Experiments find that Cr (800 K) has a density of 7020 kg/m³.
Experiment gives Si3N4 (amorphous, film, LPCVD, exact composition may vary) a density of 3100 kg/m³.
Experiment gives AlPO4 (298 K) a density of 2570 kg/m³.
Experiment gives Fe (273 K) a density of 7860 kg/m³.
Experiment gives NbN (cubic) a density of 8360 kg/m³.
Experiments find that SiO2 (quartz, 500 K) has a density of 2640 kg/m³.
Experiments find that Zr0.75Y0.4Pr0.1O2.25 (Fm-3m, cubic fluorite) has a density of 5690 kg/m³.
Experiment gives NH4H2PO4 (tetragonal -42m) a density of 1800 kg/m³.
Experiment gives Au (1000 K) a density of 18700 kg/m³.
Experiments find that Be (polycrystal, commercial grade S-200FH) has a density of 1850 kg/m³.
Experiments find that ScCl3 (298 K) has a density of 2390 kg/m³.
Experiments find that Au (Fm-3m, fcc, 293 K) has a density of 19300 kg/m³.
Experiments find that La2(WO4)3 (C2/c) has a density of 6570 kg/m³.
Experiment gives SiO2 (quartz, 400 K) a density of 2650 kg/m³.
Experiments find that Ne (solid, 10 K) has a density of 1520 kg/m³.
Experiments find that Na2HPO4(H2O)12 has a density of 1520 kg/m³.